Measured properties

When Cr (1300 K) is measured, the thermal conductivity is 0.67 W/(cm K).

When ThO2 (ceramic, hot pressed, bulk density 9.58 g/cm3, platinum alloy glaze, 379 K) is measured, the thermal conductivity is 0.118 W/(cm K).

When Be (273 K) is measured, the thermal conductivity is 2.3 W/(cm K).

Researchers measured C (graphite, in the basal plane, 300 K) and found that its thermal conductivity is 22.3 W/(cm K).